Measurements on TiN (298.15 K) yield a formation enthalpy of -337.65 kJ/mol.
By experiment, one obtains for Ni(OH)2 (298 K) a formation enthalpy of -529.7 kJ/mol.
By experiment, one obtains for Ag2SO4 (orthorhombic, 298 K) a formation enthalpy of -717.1 kJ/mol.
Measurements on HgCl2(NH3)2 yield a formation enthalpy of -457 kJ/mol.
By experiment, one obtains for CsOH a formation enthalpy of -406 kJ/mol.
By experiment, one obtains for CaAl2Si4O12(H2O)3.5 (β-leonhardite, 298 K) a formation enthalpy of -7107.3 kJ/mol.
Measurements on LaI3 (PuBr3 type) yield a formation enthalpy of -700.9 kJ/mol.
By experiment, one obtains for NH4Br (cubic, 298 K) a formation enthalpy of -270.7 kJ/mol.
By experiment, one obtains for NH4Cl (cubic, 298 K) a formation enthalpy of -314.6 kJ/mol.
Measurements on MnO2 (pyrolusite, 298 K) yield a formation enthalpy of -520 kJ/mol.
Measurements on Pd4S (298 K) yield a formation enthalpy of -69.036 kJ/mol.
Measurements on HgO (powder, orthorhombic, red form) yield a formation enthalpy of -90.9 kJ/mol.
By experiment, one obtains for KIO3 (P21/m, monoclinic, 298 K) a formation enthalpy of -508.2 kJ/mol.
Measurements on Ca2MgSi2O7 (akermanite, 298.15 K) yield a formation enthalpy of -3864.8 kJ/mol.
By experiment, one obtains for CuCl (298.16 K) a formation enthalpy of -136 kJ/mol.
Measurements on CoAs (modderite, 298.15 K) yield a formation enthalpy of -51 kJ/mol.
Measurements on C60 (fullerene) yield a formation enthalpy of 2357 kJ/mol.
By experiment, one obtains for CeB6 (298 K) a formation enthalpy of -351.6 kJ/mol.
Measurements on CuO (298 K) yield a formation enthalpy of -157.1 kJ/mol.
Measurements on Na2O (298 K) yield a formation enthalpy of -416 kJ/mol.
Measurements on Na2O (298 K) yield a formation enthalpy of -415.9 kJ/mol.
By experiment, one obtains for SrSO3 (298 K) a formation enthalpy of -1177 kJ/mol.
Measurements on MnP (rhomb, 298 K) yield a formation enthalpy of -96.2 kJ/mol.
By experiment, one obtains for MgF2 (sellaite, 298.15 K) a formation enthalpy of -1124.2 kJ/mol.